Reported measurements

SiO2 (amorphous, film, deposited from SiCl2H2 + N2O at 900 C, contains Cl) was studied experimentally, and its refractive index equals 1.46.
As measured, MgAl2O4 (Fd-3m, spinel, typical value, natural gem) is found to have a refractive index of 1.715.
As measured, FeAl(PO4)(OH)2(H2O) (Aea2, at 589 nm, childrenite, greatest principal value) is found to have a refractive index of 1.691.
As measured, KNO3 (at 656 nm, middle principal value) is found to have a refractive index of 1.4998.